compound	melting point (measured) [°C]
SnBr4 (orthorhombic)	31
O2PtF6 (with some decomposition)	219
PSBr3	38
TlY2Cl7 (5% Ce-doped)	550
GeSe	670
MnO3F	-38.2
Cu (in reducing atmosphere)	1084
Ge	930
PbF2 (Fm-3m, CaF2 type)	822
CrSi (cubic, incongruent, peritectic decomposition)	1413
TlZn2Cl5	226
Na2S2O3(H2O)5	45
HI(H2O)3	-48
ZrO2 (approximate)	2680
Pt5Al3 (incongruent)	1465
CoCl2 (CdCl2 type)	724
Na3PO4(H2O2)4.5	65
CeO2	2750
KI (cubic)	686
CdO	1426
Pd4Be3 (incongruent)	1200
Tl2Se	398
SeSO3Cl4	165
OsF5 (MoF5 type)	70